Measured properties

[measured] PbMoO4 (tetragonal, 298 K): standard entropy = 166 J/(mol K)